For InSb, the band gap is 0.17 eV. Another example is La₄InSbS₉, with a band gap of about 2.07 eV.